Table 8. Band gap of some solids
Material	E_g (eV)
K3Ta2AsS11	2.21
PbTb2Te4	0.49